Reported measurements

When InP (at 310 nm, 300 K) is measured, the refractive index is 3.1037.